NaCl (Fm-3m, (100) face, halite, 298 K) | measured | surface energy 0.33 J/m²